Experimental results

When Cs2PoCl6 (at 589 nm, cubic) is measured, the refractive index is 1.86.
Researchers measured BeAl2O4 (Pnma, at 589 nm, chrysoberyl, greatest principal value) and found that its refractive index is 1.753.
Researchers measured ZnS (polycrystal, at 10600 nm, cubic, CVD, hot isostatically pressed, multispectral grade) and found that its refractive index is 2.19.
Researchers measured ZnSO4(H2O)7 (at 656 nm, least principal value) and found that its refractive index is 1.4544.
Researchers measured Na2Al2Si3O10(H2O)2 (at 589 nm, tetranatrolite, along c) and found that its refractive index is 1.495.
Researchers measured HgS (at 589 nm, cinnabar, along c, 293 K) and found that its refractive index is 3.201.
Researchers measured ZnS (F-43m, at 4133 nm, cubic) and found that its refractive index is 2.2529.
When SrCO3 (Pnma, at 589 nm, strontianite, aragonite type, vibration along a, middle principal value) is measured, the refractive index is 1.664.